Reported measurements

composition, source, standard entropy [J/(mol K)]
NH4HS (298 K), experimental, 97.5
"CuI (cubic, 298 K)", experimental, 96.7
Cu (298 K), experimental, 33.32
IrI3 (298.15 K), experimental, 145
PbSO4 (298 K), experimental, 147.2
Cd3As2 (298.15 K), experimental, 206.83
"Tb(OH)3 (hexagonal, 298 K)", experimental, 128.37
Ti2O3 (298 K), experimental, 78.84
"SiO2 (low quartz (α), 298 K)", experimental, 41.46
KBF4 (298 K), experimental, 152
HfO2 (298 K), experimental, 59.44
"Cu2S (α, 298.15 K)", experimental, 118.8